{"formula": "Mg0.86Fe0.14SiO3 (at 589 nm, orthopyroxene (bronzite), greatest principal value)", "source": "measured", "refractive index": 1.684}
{"formula": "Pt(NH3)2Br2 (isomer with NH3 trans to Br, middle principal value)", "source": "measured", "refractive index": 1.866}